Values from experiment

GaAs (film, donor, 1 MeV electron irradiated, vacancy-related centre, approximate, for As vacancy) by measurement -> defect level below the conduction band 0.15 eV
Si (double donor, singly ionized centre (+/2+), isolated substitutional site, for Se) by measurement -> defect level below the conduction band 0.59 eV
Si (donor, for W) by measurement -> defect level below the conduction band 0.78 eV
Si (for Ta) by measurement -> defect level below the conduction band 0.23 eV
Si (metastable below 250 K, configuration unknown, for Fe-B pair) by measurement -> defect level below the conduction band 0.46 eV
ZnSe (approximate value, for P4 cluster) by measurement -> defect level below the conduction band 1.2 eV
Ge (third acceptor level of triple acceptor, for Ag) by measurement -> defect level below the conduction band 0.09 eV
Ge (donor, substitutional, ionisation energy, for Sb) by measurement -> defect level below the conduction band 0.0095 eV
Si (donor, (0/+), interstitial boron, negative-U centre, electron-irradiated, for B) by measurement -> defect level below the conduction band 0.13 eV
GaAs (bulk, extrapolated to 0 K, for Cr, 0 K) by measurement -> defect level below the conduction band 0.86 eV
CdTe (donor, singly ionised centre, for Cd interstitial) by measurement -> defect level below the conduction band 0.02 eV
Si (n-type, P-doped Czochralski, after rapid thermal processing, for divacancy) by measurement -> defect level below the conduction band 0.39 eV
Ge ((2-/-) transition, n-type, irradiated, for vacancy-Sb complex) by measurement -> defect level below the conduction band 0.38 eV
GaN (film, optical threshold energy, Mg-related level, probably the Mg acceptor, for Mg, 295 K) by measurement -> defect level below the conduction band 3.1 eV
GaP (donor, for O) by measurement -> defect level below the conduction band 0.9 eV
Ge (donor, for Sb) by measurement -> defect level below the conduction band 0.0099 eV
Si (acceptor, (0/-), metastable, for interstitial carbon-substitutional phosphorus pair) by measurement -> defect level below the conduction band 0.38 eV
GaN (film, C interstitial, tentative assignment, MBE-grown, for C) by measurement -> defect level below the conduction band 1.4 eV
Si (acceptor, interstitial Zr, for Zr) by measurement -> defect level below the conduction band 0.13 eV
Ge (edge of dislocation conduction band, deformed n-type crystal, for dislocation, 77 K) by measurement -> defect level below the conduction band 0.12 eV
InP (electron trap, LEC n-type after rapid thermal annealing, for P vacancy) by measurement -> defect level below the conduction band 0.43 eV
Ge (donor, n-type, after Zr in-diffusion at 650-750 C in hydrogen, for Zr) by measurement -> defect level below the conduction band 0.22 eV
FeSi2 (Cmce, film, β, acceptor, epitaxial on Si(111), molecular beam epitaxy, for Si vacancy, 77 K) by measurement -> defect level below the conduction band 0.9 eV
Si (acceptor, irradiated bulk Si, for trivacancy) by measurement -> defect level below the conduction band 0.46 eV
GaAs (-/0 level of off-centre O at As site (O-V_As, possibly with two As antisites), negative-U centre, for O) by measurement -> defect level below the conduction band 0.58 eV
Si (double donor, 0/++ two-electron occupancy level, negative U, for thermal donor TD2 (oxygen-related)) by measurement -> defect level below the conduction band 0.22 eV
SiC (P63mc, 6H, acceptor-like, n-type, for V) by measurement -> defect level below the conduction band 0.7 eV
C (Fd-3m, diamond, deep donor, activation energy, for N) by measurement -> defect level below the conduction band 1.7 eV
Si (donor (0/+), tentative assignment, for interstitial Ti-H3 complex) by measurement -> defect level below the conduction band 0.38 eV
Si (donor, for thermal donor) by measurement -> defect level below the conduction band 0.07 eV
Si (for K) by measurement -> defect level below the conduction band 0.04 eV
Si (donor, 1.30e17 cm-3 As, for As) by measurement -> defect level below the conduction band 0.046 eV